Reported measurements

SbNbO4 (stibiotantalite) by measurement -> ferroelectric Curie temperature 680 K
Fe3B7O13Cl (boracite, cubic -43m to orthorhombic mm2 transition) by measurement -> ferroelectric Curie temperature 609 K
Ca3(VO4)2 by measurement -> ferroelectric Curie temperature 1380 K
Sr1.25Ba3.75Nb10O30 (tungsten bronze, diffuse transition, approximate) by measurement -> ferroelectric Curie temperature 469 K
K4Fe(CN)6(H2O)3 by measurement -> ferroelectric Curie temperature 248 K
Bi0.7Ba0.3Fe0.7Ti0.3O3 (ceramic, approximate, diffuse frequency-dependent maximum, 2 wt% Bi2O3 added, mechanically activated) by measurement -> ferroelectric Curie temperature 820 K
PbTiO3 (perovskite, cubic-tetragonal transition) by measurement -> ferroelectric Curie temperature 763 K
Ca9Y(P0.1V0.9O4)7 (R3c, powder, whitlockite-type) by measurement -> ferroelectric Curie temperature 1193 K
YMn2O5 (improper, magnetically driven) by measurement -> ferroelectric Curie temperature 38 K
SrTiO3 (18O isotope substituted for 16O) by measurement -> ferroelectric Curie temperature 23 K
LiNbO3 (3.3 mol% MgO-doped, stoichiometric) by measurement -> ferroelectric Curie temperature 1485 K
Co3B7O13Br (boracite, cubic -43m to orthorhombic mm2 transition) by measurement -> ferroelectric Curie temperature 458 K
SnTe (approximate, structural transition, hole concentration below 1e20 cm-3) by measurement -> ferroelectric Curie temperature 100 K
TbMnO3 (onset of cycloidal spiral order) by measurement -> ferroelectric Curie temperature 28 K
Lu2MnCoO6 (double perovskite) by measurement -> ferroelectric Curie temperature 35 K
Pb2CoTaO6 (perovskite) by measurement -> ferroelectric Curie temperature 203 K
Ba0.75Ca0.25TiO3 (ceramic, at 1 kHz, on heating, sintered at 1400 C) by measurement -> ferroelectric Curie temperature 387.4 K
Nd0.55Y0.45MnO3 (approximate, onset of cycloidal spin order) by measurement -> ferroelectric Curie temperature 24 K
Pb0.95Sr0.05Mn0.5Ta0.5O3 (ceramic, perovskite, at 200 kHz) by measurement -> ferroelectric Curie temperature 313 K
K0.95Li0.05Ta0.34Nb0.66O3 by measurement -> ferroelectric Curie temperature 478 K
BaTiO3 (approximate) by measurement -> ferroelectric Curie temperature 400 K
NaNH4SeO4(H2O)2 (lecontite family) by measurement -> ferroelectric Curie temperature 180 K
Ba0.94Sm0.04TiO3 (ceramic) by measurement -> ferroelectric Curie temperature 343 K
K3Li2Nb5O15 (K2O:Li2O:Nb2O5 = 33.4:17.8:48.8 mol%) by measurement -> ferroelectric Curie temperature 678 K